According to lab measurements, Sr has a pressure derivative of the bulk modulus of 2.9.